Reported measurements

- Fe3O4 (orthorhombic low-temperature, Fe3+ on A and B sites, for Fe, 85 K): hyperfine field (measured) 510 kOe
- CoF2 (dilute Fe3+ impurity from 57Co decay, for Fe, 11 K): hyperfine field (measured) 545 kOe
- AuEr (low temperature, within 4.2-80 K, relaxation effects present, for Er): hyperfine field (measured) 8300 kOe
- SnCo2O4 (magnetically ordered state, below 44 K, for Sn): hyperfine field (measured) 80 kOe
- FeCO3 (siderite, saturation value, for Fe): hyperfine field (measured) 184 kOe
- Eu2TiO4 (extrapolated to 0 K, for Eu): hyperfine field (measured) 305 kOe
- LuFeO3 (for Fe): hyperfine field (measured) 545 kOe
- Ca0.5Y2.5Sn0.5Fe4.5O12 (garnet, octahedral a site, for Sn, 295 K): hyperfine field (measured) 128 kOe
- Co2SnTi (value for 0 K, for Sn): hyperfine field (measured) 84.5 kOe
- Fe2Ti (P63/mmc, MgZn2 type, at liquid air temperature, for Fe): hyperfine field (measured) 71 kOe
- ErNi2Sn2 (tetragonal, transferred field at Sn site, Sn-Ni disordered sample, for Sn, 4.2 K): hyperfine field (measured) 11 kOe
- Fe3Se4 (lower-field site of two Fe sites, magnetically ordered, for Fe): hyperfine field (measured) 110 kOe
- Fe3B7O13Br (trigonal boracite, site B, for Fe, 17.5 K): hyperfine field (measured) 72.2 kOe
- GdFe2 (Fd-3m, powder, cubic Laves MgCu2 type, average over Fe sites, for Fe, 295 K): hyperfine field (measured) 218 kOe
- Fe0.91C0.09 (martensite, Fe next-nearest neighbour to octahedral C, for Fe, 65 K): hyperfine field (measured) 335 kOe
- CoF3 (dilute Fe3+ impurity from 57Co decay, for Fe, 94 K): hyperfine field (measured) 613 kOe
- Ni3(Fe(CN)6)2 (for Fe, 4.2 K): hyperfine field (measured) 269 kOe
- Tm3Fe5O12 (garnet, tetrahedral site, for Fe, 303 K): hyperfine field (measured) 387 kOe
- Ni2MnGa (Ni site, for Ni, 4.2 K): hyperfine field (measured) 125 kOe
- BaFeO2.95 (hexagonal, for Fe, 4 K): hyperfine field (measured) 255 kOe
- Li0.5Fe2.5O4 (tetrahedral site, for Fe, 298 K): hyperfine field (measured) 501 kOe
- GdFe2Si2 (for Gd, 4.1 K): hyperfine field (measured) 283 kOe
- Fe (dilute Hg impurity from implanted Tl, minority site, 15-20% of atoms, for Hg): hyperfine field (measured) 455 kOe
- Sm0.5Zr0.5Fe10Si2 (I4/mmm, ThMn12 type, average over Fe sites, nominal composition, for Fe, 298 K): hyperfine field (measured) 233 kOe